TiO2 (film, 2p1/2, component in anodic oxide coating on Ti-Ag, for Ti) | lab-measured | core-level binding energy 464.2 eV
In0.406Sn0.043O0.551 (film, 3d5/2, for In, 298 K) | lab-measured | core-level binding energy 444.4 eV
C (amorphous, film, ta-C, 1s, peak centre, doped with 0.59 at% B, for C) | lab-measured | core-level binding energy 284.87 eV
Ce2O3 (3d5/2, lower-energy main peak of doublet, for Ce) | lab-measured | core-level binding energy 884 eV
LiFePO4 (Pnma, powder, olivine, 2p3/2, carbon-coated, 1.2577% Al impurity, for P) | lab-measured | core-level binding energy 133.38 eV
Ag (4s, for Ag) | lab-measured | core-level binding energy 96.8 eV
V2O5 (2p1/2, for V) | lab-measured | core-level binding energy 524 eV
KBr (2s, for K) | lab-measured | core-level binding energy 377.7 eV
Co(NO3)2(H2O)6 (2p3/2, for Co) | lab-measured | core-level binding energy 782.2 eV
LuH1.77 (5p3/2, for Lu) | lab-measured | core-level binding energy 27.5 eV
Ce (polycrystal, 3d3/2, for Ce) | lab-measured | core-level binding energy 901.7 eV
SiO2 (film, 2p, in mixed tribofilm, for Si) | lab-measured | core-level binding energy 103.2 eV